Reported measurements

Fe (for Fe, 1082 to 1178 K) | experimental | activation energy of diffusion 57.2 kcal/mol
MgO (for Be, 1273 to 1973 K) | experimental | activation energy of diffusion 36.8 kcal/mol